Reported measurements

- WO3 (film, monoclinic, O 1s, lattice oxygen, nanosheet film decorated with Au nanoparticles, for O): core-level binding energy (experimental) 530.3 eV
- ZnO (O 1s, lattice oxygen, for O): core-level binding energy (experimental) 531.2 eV
- In (3s, for In): core-level binding energy (experimental) 827.1 eV
- Al2O3 (film, 1s, fitted subpeak in mixed tribofilm, for O): core-level binding energy (experimental) 531.2 eV